The valence and conduction bands of Zn₂TiO₄ are separated by around 3.44 eV.

The valence and conduction bands of ZnO are separated by around 3.35 eV.